Molybdenum diarsenide has no band gap: it is a metal. With a band gap of approximately 0.15 eV, K0.3MoO3 is a narrow-gap material. Mo8P5 is a metallic conductor, and has no band gap. Tl2Mo6Se6 has a band gap of 0 eV. It is a metal.